Experimental results

Ag (averaged experimental value referred to 0 K, 0 K) by measurement -> shear modulus 31 GPa
Pd77.5Cu6Si16.5 (amorphous) by measurement -> shear modulus 31 GPa
Ni (polycrystal, annealed, commercial purity, 298 K) by measurement -> shear modulus 76 GPa
Mg2SiO4 (polycrystal, orthorhombic, polycrystal average from single-crystal data, 293 K) by measurement -> shear modulus 81 GPa
VC0.88 (300 K) by measurement -> shear modulus 197 GPa
Mg1.8Fe0.2SiO4 (Pnma, olivine, 1500 K) by measurement -> shear modulus 62 GPa
Ag (wire, 78 K) by measurement -> shear modulus 32 GPa
K (isotropic-solid value) by measurement -> shear modulus 1.7 GPa